Q: What unit cell has been measured for Rh5Be22 (F23, Pb5Li22 type)?
A: a = 15.81 Å.

Q: What unit cell has been measured for MoB (I41/amd, MoB type)?
A: a = 3.11 Å.

Task: give the experimental result for Ca2Sb2O7 (Fd-3m, pyrochlore).
Answer: unit cell a = 10.32 Å

Q: What unit cell has been measured for VNb2Sn (Pm-3n, polycrystal, beta-W type)?
A: a = 5.171 Å.

Task: give the experimental result for Ca10(PO4)6Cl2 (apatite, monoclinic, unique axis c).
Answer: unit cell a = 9.628 Å, b = 19.256 Å, c = 6.764 Å

Task: give the experimental result for NH3B3H7 (tetragonal, 298 K).
Answer: unit cell a = 6.11 Å, c = 6.57 Å

Task: give the experimental result for U2N3 (bcc).
Answer: unit cell a = 10.678 Å

Task: give the experimental result for YbH2 (orthorhombic).
Answer: unit cell a = 5.904 Å, b = 3.58 Å, c = 6.794 Å